According to lab measurements, NbC0.884 (fcc, 298 to 771 K) has a linear thermal expansion coefficient of 6.7 10⁻⁶/K.
In the laboratory, Ho (298 K) shows a linear thermal expansion coefficient of 11 10⁻⁶/K.
In the laboratory, TiB2 (293 to 2478 K) shows a linear thermal expansion coefficient of 8.6 10⁻⁶/K.
In the laboratory, Tl (in the basal plane, 12 K) shows a linear thermal expansion coefficient of 2.3 10⁻⁶/K.
According to lab measurements, Y0.8Ca0.2Cr0.85Co0.1Ni0.04Cu0.01O3 (ceramic, in air, oxygen content nominal, 1173 K) has a linear thermal expansion coefficient of 11 10⁻⁶/K.
According to lab measurements, AgAuCl2(CN)2 (along the cyano-bridged chains, along chain direction) has a linear thermal expansion coefficient of -14 10⁻⁶/K.
In the laboratory, Bi (500 K) shows a linear thermal expansion coefficient of 13 10⁻⁶/K.
According to lab measurements, Os (along c, 323 K) has a linear thermal expansion coefficient of 5.8 10⁻⁶/K.
In the laboratory, Al2O3 (ceramic, alumina) shows a linear thermal expansion coefficient of 8.8 10⁻⁶/K.
According to lab measurements, Ti (commercial purity, typical value, 298 K) has a linear thermal expansion coefficient of 8.5 10⁻⁶/K.
In the laboratory, MgAl2O4 (spinel) shows a linear thermal expansion coefficient of 7.6 10⁻⁶/K.
In the laboratory, Os (along c, 293 K) shows a linear thermal expansion coefficient of 5.9 10⁻⁶/K.